Reported measurements

Task: give the experimental result for Zr (Im-3m, β (bcc), high-temperature phase, above 863 C).
Answer: unit cell a = 3.609 Å

Task: give the experimental result for KHoS2 (R-3m, α-NaFeO2 type).
Answer: unit cell c = 21.8 Å

Q: What unit cell has been measured for Ni3Sn2S2 (rhombohedral)?
A: a = 5.465 Å.

Task: give the experimental result for CsAuCl4 (monoclinic).
Answer: unit cell a = 9.596 Å, b = 6.252 Å, c = 14.066 Å

Task: give the experimental result for Al(OH)3 (nordstrandite).
Answer: unit cell a = 8.758 Å, b = 5.069 Å, c = 10.244 Å

Q: What unit cell has been measured for ZnGa2O4 (Fd-3m, spinel)?
A: a = 8.328 Å.

Task: give the experimental result for K2PtCl6 (powder, cubic).
Answer: unit cell a = 9.73 Å

Q: What unit cell has been measured for Cu(In0.75Ga0.25)(Se0.85S0.15)2 (I-42d, film, chalcopyrite)?
A: a = 5.705 Å, c = 11.403 Å.

Task: give the experimental result for Tl2O3.
Answer: unit cell a = 10.591 Å

Q: What unit cell has been measured for NiTi (Pm-3m, CsCl type (B2))?
A: a = 3.013 Å.

Q: What unit cell has been measured for Li7Cd4.5Ge4Se16 (orthorhombic, 153 K)?
A: a = 14.165 Å, b = 8.299 Å, c = 6.687 Å.

Q: What unit cell has been measured for Bi2Se3 (R-3m)?
A: c = 28.64 Å.